Eg(ditellurium iodide) = 0.69 eV. Going from tellurium to CsZnDyTe3, the band gap rises from 0.33 eV to 2.12 eV. Zn3Pb3TeP2O14 is known to have a band gap of around 4.9 eV.